Laboratory data

Researchers measured Ca3Al2Si3O12 (Ia-3d, grossular, 300 K) and found that its bulk modulus is 167 GPa.
When Ta (polycrystal, 293 K) is measured, the bulk modulus is 197 GPa.
When W (Im-3m, bcc, 298 K) is measured, the bulk modulus is 310.6 GPa.
Researchers measured PbS (galena, adiabatic, from single-crystal constants, 298 K) and found that its bulk modulus is 58.6 GPa.
Researchers measured Pb (from single-crystal elastic constants) and found that its bulk modulus is 43.4 GPa.
When Al2SiO5 (P-1, kyanite, 300 K) is measured, the bulk modulus is 184 GPa.
When CaF2 is measured, the bulk modulus is 82.74 GPa.
Researchers measured MnF2 (P42/mnm, rutile, adiabatic, Hill average of single-crystal constants, 300 K) and found that its bulk modulus is 88.8 GPa.
Researchers measured Pt and found that its bulk modulus is 276 GPa.
Researchers measured C (diamond, 4 K) and found that its bulk modulus is 443 GPa.
When Al2O3 (R-3c, α-Al2O3, adiabatic, Hill average of single-crystal constants, 300 K) is measured, the bulk modulus is 250.12 GPa.
Researchers measured Rb (derived from single-crystal elastic constants, 170 K) and found that its bulk modulus is 2.7 GPa.
When Be (polycrystal, hcp) is measured, the bulk modulus is 125.6 GPa.
Researchers measured SiO2 (coesite, isothermal) and found that its bulk modulus is 96 GPa.
Researchers measured Mg2Si (Fm-3m, Voigt average from measured stiffnesses) and found that its bulk modulus is 55 GPa.
Researchers measured TlCl (Pm-3m) and found that its bulk modulus is 23.6 GPa.